Experimental results

## ZnP2 (β, monoclinic, Rydberg from n = 2-9 lines, E perpendicular to c)
Experimental results
exciton binding energy: 46.2 meV

## Cu2O (free exciton)
Experimental results
exciton binding energy: 150 meV

## ZnSe (from n=1 to n=2 exciton separation, hydrogenic, 23 K)
Experimental results
exciton binding energy: 20 meV

## GaN (bulk value)
Experimental results
exciton binding energy: 28 meV

## GaSb (ground-state exciton effective Rydberg)
Experimental results
exciton binding energy: 1.8 meV

## CuCl (exciton Rydberg energy)
Experimental results
exciton binding energy: 190 meV

## Ge (free exciton, approximate value)
Experimental results
exciton binding energy: 4 meV

## Cu2O (1s exciton, approximate)
Experimental results
exciton binding energy: 150.8 meV

## GaN (F-43m, zincblende)
Experimental results
exciton binding energy: 26 meV

## AlAs (F-43m, zincblende, exciton Rydberg)
Experimental results
exciton binding energy: 20 meV

## CdTe (F-43m, zincblende)
Experimental results
exciton binding energy: 10.1 meV

## GaAs (approximate)
Experimental results
exciton binding energy: 4 meV

## ZnSe (F-43m, zincblende, 4 K)
Experimental results
exciton binding energy: 21 meV

## GaAs (F-43m, zincblende, bulk, approximate)
Experimental results
exciton binding energy: 4 meV

## GaAs
Experimental results
exciton binding energy: 4.6 meV

## GaN (P63mc, film, wurtzite, B exciton, strained epilayer)
Experimental results
exciton binding energy: 22 meV